Reported measurements

formula & method & elastic constant C11 [GPa] \\
\hline
GaP (F-43m, zinc blende, 300 K) & experiment & 140 \\